{"formula": "GaAs (before heat treatment, ideality factor 1.01, with Au)", "source": "experimental", "Schottky barrier for electrons [eV]": 0.85}
{"formula": "CdTe (n-type, with Ag, 300 K)", "source": "experimental", "Schottky barrier for electrons [eV]": 0.81}
{"formula": "ZnSe (n-type, with Au, 300 K)", "source": "experimental", "Schottky barrier for electrons [eV]": 1.47}
{"formula": "ZnO (film, n-type, in the dark, ideality factor 1.37, with Pd, 298 K)", "source": "experimental", "Schottky barrier for electrons [eV]": 0.738}
{"formula": "Si ((110) face, epitaxial, 8-fold interface, with CoSi2)", "source": "experimental", "Schottky barrier for electrons [eV]": 0.7}
{"formula": "Si ((100) face, n-type Si, ideality factor 1.02, with PtSi, 298 K)", "source": "experimental", "Schottky barrier for electrons [eV]": 0.84}
{"formula": "GaN (n-type, with Au)", "source": "experimental", "Schottky barrier for electrons [eV]": 0.84}
{"formula": "ZnO ((000-1) face, chemically cleaned, air-exposed, with Ag)", "source": "experimental", "Schottky barrier for electrons [eV]": 0.77}
{"formula": "ZnO ((10-10) face, n-type, with Ag)", "source": "experimental", "Schottky barrier for electrons [eV]": 0.68}
{"formula": "SiC (6H, 300 K value of linear temperature fit, with Co, 300 K)", "source": "experimental", "Schottky barrier for electrons [eV]": 0.97}
{"formula": "GaN (1.3e+17 carriers per cm³, neutron-irradiated 60 h (DTN area), high 14C content, leaky non-ideal diode, ideality factor 1.79, with Pt)", "source": "experimental", "Schottky barrier for electrons [eV]": 0.521}
{"formula": "GaP (n-type, highest reported value, with Au, 300 K)", "source": "experimental", "Schottky barrier for electrons [eV]": 1.3}
{"formula": "HgI2 (semitransparent Pd contact on detector, with Pd)", "source": "experimental", "Schottky barrier for electrons [eV]": 1.11}
{"formula": "Si (n-type, before antimony implantation, with Ni)", "source": "experimental", "Schottky barrier for electrons [eV]": 0.58}
{"formula": "Si (n-type, with Ni)", "source": "experimental", "Schottky barrier for electrons [eV]": 0.67}
{"formula": "GaAs (n-type, effective barrier through 5 nm AlAs interlayer, with MnAl)", "source": "experimental", "Schottky barrier for electrons [eV]": 1.2}